compound	unit cell (lab-measured)
BaPt2 (Fd-3m, C15 Cu2Mg type)	a = 7.92 Å
Fe41Ni41Si5B13 (polycrystal, fcc, rapidly pressure-solidified, mostly single phase, trace second phase possible)	a = 3.57 Å